composition	transition pressure (experimental) [GPa]
MgSiO3 (perovskite, to CaIrO3-type post-perovskite (Cmcm), high temperature)	120
Am (Fm-3m, cF4-Cu, to oF8-Am type, 298 K)	10
Te (to Te-VI, 300 K)	102
RbBr (323 K)	0.482
FeSiO3 (P21/c, polycrystal, clinoferrosilite, to high-density C2/c clinoferrosilite)	1.85
BaBrF (P4/nmm, PbClF type)	27
P (R-3m, As-type rhombohedral, to simple cubic, approximate, 543 K)	9
InSb (F-43m, zincblende, to white-tin structure)	2.3
Ge (Fd-3m, diamond (cF8), to tI4 (beta-Sn type), 298 K)	9
BiNiO3 (P-1, triclinic, to orthorhombic Pbnm, insulator to metal, approximate, 298 K)	3
ZrSiSe (P4/nmm, tetragonal, to orthorhombic phase, approximate onset, phases coexist above, 298 K)	13
NH4HSO4 (III, to IV, 454.2 K)	0.54
Sr (fcc, to bcc)	3.5
RbCl (Fm-3m, NaCl type, to CsCl type (coordination 6 to 8))	0.5
AlP (ZnS type, to NaCl or NiAs type, coordination 4 to 6)	9.5
ZnAl2Se4 (I-4, defect chalcopyrite, to disordered NaCl-type structure, from vanishing of Raman spectrum)	14.4
Se (rhombohedral, metallization)	16
Ca (Im-3m, cI2, W type (bcc), to cP1, Po type (simple cubic), 298 K)	32
Sc (to Sc-II, 300 K)	20
CsMnO4 (between modifications II and III, 273 K)	4.0796
Fe (bcc, to hcp epsilon phase)	14
CsNO3 (I, to II, 454.5 K)	0.295
Rb (Rb III, to Rb IV (unidentified structure), 298 K)	17
NaCl (Fm-3m, B1, to B2, 2000 K)	20
SiO2 (Pnnm, CaCl2-type, to alpha-PbO2-type structure, 2400 K)	121
CdTe (Fm-3m, NaCl, to site-ordered Cmcm structure)	10.1
Ge2Sb2Te5 (cubic fcc (rock salt), to amorphous, onset on compression, approximate; complete at 25 GPa, 298 K)	15
NH4F (II, to NH4F III, 298 K)	1.1531
BaSi2 (to amorphous)	13
Sc (P63/mmc, hcp, to tetragonal Sc III, approximate, sluggish, on compression, 298 K)	20
Bi (V, to Bi VI)	7.7
SiO2 (α-quartz, to quartz II, approximate, reversible)	21